Measured properties

According to lab measurements, AlF3 (at 589 nm) has a refractive index of 1.38.
According to lab measurements, Fe2TiO5 (Cmcm, at 671 nm, pseudobrookite, greatest principal value) has a refractive index of 2.42.